formula & method & Néel temperature [K] \\
\hline
Tb (paramagnetic to helical transition) & experiment & 230 \\
FeOOH (α, goethite, bulk) & experiment & 393 \\
Zn0.9Cd0.1Cr2Se4 (approximate) & experiment & 20 \\
CeCuGa3 & experiment & 2.6 \\
V0.2Cr0.8B2 & experiment & 14 \\
SmFeAsO (film, approximate, films on oxide substrates) & experiment & 150 \\
PbFe0.5Ta0.5O3 & experiment & 150 \\
FeF3 & experiment & 363 \\
Mn2P2O7 & experiment & 13 \\
La2CuO4 (approximate value) & experiment & 310 \\
MnBi2Te4 (exfoliated flake, 3 septuple layers thick) & experiment & 18 \\
NiS & experiment & 264 \\
DyAlO3 (orthorhombic perovskite) & experiment & 3.5 \\
NdB6 & experiment & 7.7 \\
Cr (cubic) & experiment & 312 \\
NiO (approximate) & experiment & 525 \\
SmCo2B2C (I4/mmm, LuNi2B2C type, approximate) & experiment & 6 \\
Gd0.6Y0.4 & experiment & 196 \\
Mn (α, cubic) & experiment & 95 \\
LaFeAsO0.96F0.04 & experiment & 120 \\
DyOOH & experiment & 9 \\
LiMn2O4 (zigzag-chain Mn2O4 type (non-spinel), bulk magnetic transition, highly disordered AF order) & experiment & 44 \\
GdCu2 (polycrystal) & experiment & 40 \\
MnO (powder, approximate) & experiment & 120 \\